Values from experiment

C (graphite, enthalpy of sublimation) | lab-measured | cohesive energy 716 kJ/mol
Nd (standard enthalpy of atomization, 298 K) | lab-measured | cohesive energy 327.6 kJ/mol
Pd (atomization enthalpy at 298 K, 298 K) | lab-measured | cohesive energy 378 kJ/mol
Pb (atomisation enthalpy at 298 K, 298.15 K) | lab-measured | cohesive energy 195 kJ/mol
Y (sublimation enthalpy to monatomic gas at 298 K, 298 K) | lab-measured | cohesive energy 423 kJ/mol
Mg (enthalpy of atomization to monatomic gas at 298 K, 298 K) | lab-measured | cohesive energy 147.1 kJ/mol
Sr (enthalpy of atomisation at 298 K, not 0 K, 298 K) | lab-measured | cohesive energy 163.6 kJ/mol
MgO (not a direct heat of vaporisation) | lab-measured | cohesive energy 1000 kJ/mol
Tm (enthalpy of atomization) | lab-measured | cohesive energy 232 kJ/mol
S (sublimation energy) | lab-measured | cohesive energy 277 kJ/mol
Tb (standard enthalpy of atomisation) | lab-measured | cohesive energy 393 kJ/mol
Tc (standard atomisation enthalpy) | lab-measured | cohesive energy 648 kJ/mol
Sn (atomisation enthalpy at 298 K, 298 K) | lab-measured | cohesive energy 302 kJ/mol
Th (enthalpy of atomization at 298 K, from standard state, 298 K) | lab-measured | cohesive energy 575.3 kJ/mol
Ca (standard enthalpy of atomisation at 298.15 K, 298 K) | lab-measured | cohesive energy 178.2 kJ/mol
Ca (enthalpy of sublimation) | lab-measured | cohesive energy 178 kJ/mol
Sr (atomisation enthalpy at 298 K, 298 K) | lab-measured | cohesive energy 164 kJ/mol
Zn (enthalpy of atomization at 25 C, 298 K) | lab-measured | cohesive energy 130 kJ/mol
Re (atomisation enthalpy at 298 K, 298 K) | lab-measured | cohesive energy 770 kJ/mol
P (atomization enthalpy at 298 K, 298 K) | lab-measured | cohesive energy 316.3 kJ/mol
Hf (enthalpy of atomization from standard state, 298 K) | lab-measured | cohesive energy 621 kJ/mol
C (enthalpy of atomisation) | lab-measured | cohesive energy 714.8 kJ/mol
Te (enthalpy of atomization at 25 C, 298 K) | lab-measured | cohesive energy 197 kJ/mol
In (heat of sublimation) | lab-measured | cohesive energy 240.8 kJ/mol
Xe (solid, atomization enthalpy at 0 K, 0 K) | lab-measured | cohesive energy 15.9 kJ/mol
C (Fd-3m, diamond, standard enthalpy of atomisation, 298 K) | lab-measured | cohesive energy 714.79 kJ/mol
Yb (heat of atomisation) | lab-measured | cohesive energy 152 kJ/mol
SnO2 (standard enthalpy of atomisation at 298 K, 298 K) | lab-measured | cohesive energy 1381.1 kJ/mol
Pb (Fm-3m, fcc, standard enthalpy of atomization, 298 K) | lab-measured | cohesive energy 195 kJ/mol
Ti (enthalpy of formation of monatomic gas at 298 K, 298 K) | lab-measured | cohesive energy 468.6 kJ/mol
Pr (enthalpy of atomisation at 298 K, not 0 K, 298 K) | lab-measured | cohesive energy 356.9 kJ/mol
Mn (enthalpy of atomisation at 298 K, 298 K) | lab-measured | cohesive energy 279.1 kJ/mol